Measured properties

Task: give the experimental result for LaTe (Fm-3m, powder, NaCl structure).
Answer: unit cell a = 6.43 Å

Q: What unit cell has been measured for Al4GdNi (orthorhombic)?
A: a = 4.09 Å, b = 6.69 Å, c = 15.3 Å.

Task: give the experimental result for ErCr3S6 (orthorhombic).
Answer: unit cell a = 12.74 Å

Q: What unit cell has been measured for CeSi2 (I41/amd, Cc (ThSi2 type))?
A: a = 4.19 Å, c = 13.95 Å.

Task: give the experimental result for I (axis setting with molecular layers normal to a).
Answer: unit cell b = 9.79 Å, c = 4.79 Å

Task: give the experimental result for Ag2S (monoclinic).
Answer: unit cell a = 4.23 Å, b = 6.93 Å, c = 9.53 Å

Task: give the experimental result for CeIrGe3 (I4mm, BaNiSn3 type).
Answer: unit cell c = 10.02 Å

Task: give the experimental result for Ga2GeO5 (mullite type).
Answer: unit cell a = 7.88 Å, b = 8.16 Å, c = 3.01 Å

Task: give the experimental result for PbTe (Fm-3m, film, rock-salt, laser epitaxy on BaF2).
Answer: unit cell a = 6.47 Å

Q: What unit cell has been measured for HgS (P3121, α, cinnabar)?
A: a = 4.15 Å, c = 9.49 Å.

Task: give the experimental result for Cs2AgFeCl6 (Fm-3m, cubic double perovskite).
Answer: unit cell a = 10.2 Å

Q: What unit cell has been measured for EuHg2 (P6/mmm, AlB2 type)?
A: a = 4.97 Å, c = 3.71 Å.